Experimental results

- Ca2Fe(PO4)2(OH)(H2O)1.5 (xanthoxenite, natural mineral, minor Mn and Mg substituting for Ca): density (lab-measured) 2.97 g/cm³
- NaNH4HPO4(H2O)4 (P-1): density (lab-measured) 1.554 g/cm³
- Zn(ReO4)2(H2O)4: density (lab-measured) 3.75 g/cm³
- (ZrO2)0.98(Y2O3)0.02 (ceramic, tetragonal, coated starting powder): density (lab-measured) 5.99 g/cm³
- Ti (P63/mmc, α (hcp), from lattice constants, 293 K): density (lab-measured) 4.506 g/cm³
- CaCuSi4O10 (tetragonal): density (lab-measured) 2.95 g/cm³
- K2SO4: density (lab-measured) 2.6673 g/cm³
- Na6ClF(SO4)2 (sulfohalite, calculated from measured cell): density (lab-measured) 2.48 g/cm³
- Ca3Al2(SiO4)3 (Ia-3d, grossular, tsavorite, trace V and Cr): density (lab-measured) 3.68 g/cm³
- CdIn2Se4 (P-42m, α): density (lab-measured) 5.54 g/cm³
- Ni0.972V0.028 (polycrystal, 293 K): density (lab-measured) 8.89 g/cm³
- BaCdGeS4 (orthorhombic, calculated from lattice parameters): density (lab-measured) 4.08 g/cm³